Values from experiment

According to lab measurements, Bi0.5Na0.5TiO3 (film, at 10 or 100 kHz) has a static permittivity of 171.
In the laboratory, Al2O3 (ceramic, microwave, used near 5.4 GHz) shows a static permittivity of 9.9.